Measured properties

Co(N2H4)2Cl2 (for Co) | lab-measured | effective paramagnetic moment 4.93 μB
TbNiGe (Pnma, TiNiSi type, for Tb) | lab-measured | effective paramagnetic moment 8.97 μB
Ce0.99Co4Sb9.65Ge2.51 (polycrystal, filled skutterudite, modified Curie-Weiss fit, 2-295 K, for Ce) | lab-measured | effective paramagnetic moment 2.12 μB
CsMnF3 (for Mn) | lab-measured | effective paramagnetic moment 6.15 μB
NdOs4P12 (filled skutterudite, Curie-Weiss fit above 50 K, for Nd) | lab-measured | effective paramagnetic moment 3.03 μB
ErSi2 (approximate, for Er, 4.2 to 300 K) | lab-measured | effective paramagnetic moment 9.5 μB
NiF2 (P42/mnm, rutile, for Ni, 298 K) | lab-measured | effective paramagnetic moment 2.85 μB
Fe0.03Pd0.77Si0.20 (amorphous, dilute 3d impurity, x about 0.03, for Fe) | lab-measured | effective paramagnetic moment 5.8 μB
Ba2TbBi0.5Sb0.5O6 (polycrystal, cubic double perovskite, citrate pyrolysis sample, for Tb) | lab-measured | effective paramagnetic moment 8.86 μB
K2UF6 (Curie-Weiss law not obeyed over whole 74-300 K range, for U) | lab-measured | effective paramagnetic moment 3.45 μB
Mn0.011Au0.989 (spin-glass alloy, clusters may enhance moment, for Mn) | lab-measured | effective paramagnetic moment 7.3 μB
PrP (for Pr) | lab-measured | effective paramagnetic moment 3.77 μB
K2ReI6 (orthorhombic, for Re, 300 K) | lab-measured | effective paramagnetic moment 3.32 μB
Cs2CoCl4 (for Co, along principal axis 1, 296.8 K) | lab-measured | effective paramagnetic moment 4.51 μB
EuAl2 (Fd-3m, C15, for Eu) | lab-measured | effective paramagnetic moment 7.88 μB
HoAu2 (I4/mmm, for Ho) | lab-measured | effective paramagnetic moment 10.97 μB
Co0.1Mg0.9Al2O4 (Fd-3m, spinel, quenched from 1100 C, for Co) | lab-measured | effective paramagnetic moment 4.28 μB
HoNi2B2C (for Ho, in the basal plane, 100 to 350 K) | lab-measured | effective paramagnetic moment 10.67 μB
NiCl2(H2O)6 (for Ni) | lab-measured | effective paramagnetic moment 3.11 μB
Np3As4 (for Np) | lab-measured | effective paramagnetic moment 1.64 μB
Dy0.2Er0.8Al2 (average per rare-earth atom) | lab-measured | effective paramagnetic moment 9.85 μB
PrN (Fm-3m, NaCl type, for Pr) | lab-measured | effective paramagnetic moment 3.66 μB
HoB12 (from Curie-Weiss fit, for Ho) | lab-measured | effective paramagnetic moment 10.5 μB
V3O7 (C2/c, per V4+ ion, for V) | lab-measured | effective paramagnetic moment 1.89 μB
Fe(NH4)2(SO4)2(H2O)6 (from molar susceptibility, diamagnetic correction neglected, for Fe) | lab-measured | effective paramagnetic moment 5.25 μB
NdRu4As12 (filled skutterudite, Curie-Weiss fit above 60 K, for Nd) | lab-measured | effective paramagnetic moment 3.58 μB
FeSO4 (for Fe) | lab-measured | effective paramagnetic moment 5.16 μB
La0.75Ca0.25MnO3 (Curie-Weiss fit at 1610 Oe, for Mn) | lab-measured | effective paramagnetic moment 4.56 μB
Cs2VF6 (approximate value, for V, 295 K) | lab-measured | effective paramagnetic moment 1.7 μB
Gd2RhSi3 (AlB2-derived hexagonal, for Gd) | lab-measured | effective paramagnetic moment 7.61 μB
GdIrSi3 (for Gd) | lab-measured | effective paramagnetic moment 8.12 μB
DyPd2Sn (Fm-3m, L2_1 (Heusler), for Dy) | lab-measured | effective paramagnetic moment 10.8 μB